In the laboratory, MgSO4 (at 500 kHz, 293 K) shows a static permittivity of 8.2. In the laboratory, KAlSi3O8 (microcline) shows a static permittivity of 5.6. According to lab measurements, LaSrAlO4 (ceramic, microwave frequency (GHz)) has a static permittivity of 17.1. According to lab measurements, TiO2 (P42/mnm, rutile, along c) has a static permittivity of 171. According to lab measurements, PbZr0.52Ti0.48O3 (amorphous, film, at 100 kHz, 0.5 wt% Nb2O5 added, 0.3 um sol-gel film, 298 K) has a static permittivity of 49. In the laboratory, CsF (290 K) shows a static permittivity of 8.08. According to lab measurements, S (along a) has a static permittivity of 3.811. In the laboratory, Al2O3 (film, 270 nm gate dielectric film) shows a static permittivity of 7. According to lab measurements, CuCl (cubic, at microwave frequency) has a static permittivity of 8. In the laboratory, CdS (in the basal plane, 300 K) shows a static permittivity of 8.9. According to lab measurements, Ca2Mg5Si8O22(OH)2 (tremolite, 298 K) has a static permittivity of 8. According to lab measurements, TiO2 (ceramic, rutile, at microwave frequency) has a static permittivity of 104.